Values from experiment

| compound | elastic constant C11 [GPa], measured |
|---|---|
| NaCl | 49.42 |
| Te (trigonal, constant electric field) | 32.7 |
| Al2O3 (α) | 496 |
| Cd | 109 |
| KF (300 K) | 65.6 |
| Li2SO4 (fcc, 920 K) | 23 |
| K2.89Li1.55Nb5.11O15 (tetragonal) | 220 |
| Mg2SiO4 (γ) | 327 |
| Al (extrapolated to 0 K, 0 K) | 114.3 |
| GaAs (298 K) | 118.4 |
| Na2S (Fm-3m, antifluorite) | 81.4 |
| Ni | 246 |
| Na (athermal values, extrapolated to 0 K, 0 K) | 8.9 |
| Al (Fm-3m, fcc, 298 K) | 106.7 |
| TiN (cubic) | 631 |
| NaCl (298 K) | 49.11 |
| Ni (Fm-3m, fcc, adiabatic, 298 K) | 248 |
| Ge (high purity, 273 K) | 129.2 |
| Ge (300 K) | 129 |
| W (isothermal, 298 K) | 501 |
| YZn | 94 |
| NaCl (298 K) | 49.47 |
| Al (low-temperature measurement) | 114.3 |
| Ni (adiabatic, 293 K) | 252.8 |